{"formula": "SmNi2.5Fe1.5B (polycrystal, nominal composition, at 300 K, 300 K)", "source": "experimental", "saturation moment per atom [μB]": 0.33}
{"formula": "Mg1.3Fe1.4Sn0.3O4 (Fd-3m, spinel, 77 K)", "source": "experimental", "saturation moment per atom [μB]": 0.23}
{"formula": "Er3Fe5O12 (garnet, 0 K)", "source": "experimental", "saturation moment per atom [μB]": 0.51}
{"formula": "YCo (amorphous, film, 4.2 K)", "source": "experimental", "saturation moment per atom [μB]": 0.3}
{"formula": "Ti8Fe3Ru18B8 (at 5.8 T, 5 K)", "source": "experimental", "saturation moment per atom [μB]": 0.024}
{"formula": "Fe0.4Ni0.6 (extrapolated to 0 K)", "source": "experimental", "saturation moment per atom [μB]": 1.4}
{"formula": "Fe0.312Cr0.688 (extrapolated to 0 K)", "source": "experimental", "saturation moment per atom [μB]": 0.53}
{"formula": "Fe (Im-3m, film, bcc, 5.7 monolayers on Ag(001), Cu/Au capped, 4 K)", "source": "experimental", "saturation moment per atom [μB]": 2.5}
{"formula": "EuO", "source": "experimental", "saturation moment per atom [μB]": 3.4}
{"formula": "Fe (bulk, approximate value)", "source": "experimental", "saturation moment per atom [μB]": 2.2}
{"formula": "Ni (from saturation magnetisation, 0 K)", "source": "experimental", "saturation moment per atom [μB]": 0.6}
{"formula": "Cu2MnIn (Fm-3m, L2_1)", "source": "experimental", "saturation moment per atom [μB]": 0.99}
{"formula": "Ni (298 K)", "source": "experimental", "saturation moment per atom [μB]": 0.58}
{"formula": "Fe3O4 (inverse spinel)", "source": "experimental", "saturation moment per atom [μB]": 0.58}
{"formula": "Mn1.75Zn0.25SnO4 (Fd-3m, spinel, mean Mn valence 2.10)", "source": "experimental", "saturation moment per atom [μB]": 0.071}
{"formula": "Fe3N (average per Fe atom)", "source": "experimental", "saturation moment per atom [μB]": 1.5}
{"formula": "NiCo2O4 (Fd-3m, spinel, 0 K)", "source": "experimental", "saturation moment per atom [μB]": 0.21}
{"formula": "MgFe2O4 (spinel, some Mg on A sites, 0 K)", "source": "experimental", "saturation moment per atom [μB]": 0.16}
{"formula": "CePdSb", "source": "experimental", "saturation moment per atom [μB]": 0.4}
{"formula": "PrOs2", "source": "experimental", "saturation moment per atom [μB]": 0.49}
{"formula": "Y3Fe5O12 (Ia-3d, garnet, low temperature, approximate)", "source": "experimental", "saturation moment per atom [μB]": 0.25}